TiS3 (type B, Ag diatomic stretching mode) | experimental | highest zone-centre phonon 559 cm⁻¹
CdIn2S4 (spinel, A1g, 300 K) | experimental | highest zone-centre phonon 366 cm⁻¹
Se (trigonal, A1 mode) | experimental | highest zone-centre phonon 237 cm⁻¹
NdB6 (Pm-3m, A1g mode) | experimental | highest zone-centre phonon 1274 cm⁻¹
AlN (P63mc, wurtzite, E1(LO), low temperature) | experimental | highest zone-centre phonon 917 cm⁻¹
La2Hf2O7 (Fd-3m, powder, pyrochlore, highest Raman-active mode, F2g) | experimental | highest zone-centre phonon 755 cm⁻¹
GaS (P63/mmc, β, A1g mode, 298 K) | experimental | highest zone-centre phonon 360.7 cm⁻¹
HfS3 (Bu diatomic S-S stretch) | experimental | highest zone-centre phonon 525 cm⁻¹
GaN (P63mc, wurtzite, E1(LO), 300 K) | experimental | highest zone-centre phonon 742 cm⁻¹
CaMoO4 (I41/a, scheelite, LO, Eu mode) | experimental | highest zone-centre phonon 910 cm⁻¹
MgAl2O4 (Fd-3m, spinel, LO, F1u mode) | experimental | highest zone-centre phonon 800 cm⁻¹
AlN (E1 (LO), 298 K) | experimental | highest zone-centre phonon 916 cm⁻¹